NbS2Cl2 (monoclinic) | measured | unit cell a = 6.27 Å, b = 11.09 Å, c = 6.68 Å
EuS (Fm-3m, NaCl type (B1)) | measured | unit cell a = 5.957 Å
Sm0.5Ca0.5Mn0.95Cr0.05O3 (polycrystal, orthorhombic perovskite, Pnma, 298 K) | measured | unit cell a = 5.433 Å, b = 7.579 Å, c = 5.378 Å
YbFe2O4 (R-3m, 298 K) | measured | unit cell a = 3.44 Å, c = 25.2 Å
Th (α, cF4, 298 K) | measured | unit cell a = 5.085 Å
TiCo3 (cubic) | measured | unit cell a = 3.614 Å
TiAl (P4/mmm, L10) | measured | unit cell a = 4.005 Å, c = 4.07 Å
TaSe2 (P-6m2, 4H(a)) | measured | unit cell a = 3.43 Å, c = 25.55 Å
(NH4)2VF5(H2O) (J1_1 (K2PtCl6 type)) | measured | unit cell a = 8.44 Å
Ag7.31Sn0.31P0.69S6 (cubic) | measured | unit cell a = 10.526 Å
Fe3Si2O5(OH)4 (P31m, greenalite, synthetic) | measured | unit cell a = 5.49 Å, c = 7.14 Å
NdGaO3 (orthorhombic) | measured | unit cell a = 5.43 Å, b = 5.5 Å, c = 7.7 Å
VAl3 (I4/mmm, D0_22 type, larger face-centred cell) | measured | unit cell a = 5.345 Å
CaTiO3 (perovskite, cubic or pseudocubic cell) | measured | unit cell a = 3.81 Å
La2Zr2O7 (Fm-3m, cubic fluorite type, fluorite subcell, solidified from melt) | measured | unit cell a = 5.39 Å
Li5SiP3 (Fm-3m, fluorite type) | measured | unit cell a = 5.854 Å
NaMg2CrSi3O10 (krinovite) | measured | unit cell a = 10.238 Å, b = 10.642 Å, c = 8.78 Å
Os2Pr (Fd-3m, C15 Cu2Mg type) | measured | unit cell a = 7.663 Å
KMn4(PO4)3 (Pmcn setting) | measured | unit cell a = 6.55 Å, b = 16.028 Å, c = 9.977 Å
K5Mn(CN)6 (powder, tetragonal) | measured | unit cell a = 16.35 Å, c = 13.11 Å
NiH (Fm-3m, NaCl type) | measured | unit cell a = 3.74 Å
Ti3HgO (Pm-3m, antiperovskite) | measured | unit cell a = 4.165 Å
NaCa2Mg2V3O12 (Ia-3d, garnet, melt composition, average along fiber) | measured | unit cell a = 12.469 Å
Ta2O5 (β-orthorhombic (low-temperature)) | measured | unit cell b = 3.66 Å
NaHoS2 (R-3m, NaFeO2 type) | measured | unit cell a = 3.945 Å, c = 19.86 Å
Pr2Fe23B3 (I-43d, 298 K) | measured | unit cell a = 14.17 Å
InSnCo3S2 (rhombohedral) | measured | unit cell c = 13.505 Å
LaFeO3 (orthorhombic perovskite) | measured | unit cell a = 5.565 Å, b = 7.855 Å, c = 5.556 Å
(UO2)3(OH)2(SeO3)2(H2O)5 (haynesite) | measured | unit cell a = 8.025 Å, b = 17.43 Å, c = 6.935 Å
Si(V0.9Nb0.1)3 (Pm-3n, A15) | measured | unit cell a = 4.756 Å
Cr2As (P4/nmm, Cu2Sb type) | measured | unit cell a = 3.592 Å, c = 6.344 Å
BaTiO3 (perovskite) | measured | unit cell a = 3.994 Å